Reported measurements

compound	resistivity (experimental) [μΩ cm]
Al (100 K)	0.48